Experiment gives ThO2 a density of 9.8 g/cm³.
Experiments find that TbB66 (cubic, theoretical density from lattice) has a density of 2.7 g/cm³.
Experiment gives MnAl4 a density of 3.624 g/cm³.
Experiment gives Be2(OH)BO3 (Pbca, hambergite) a density of 2.35 g/cm³.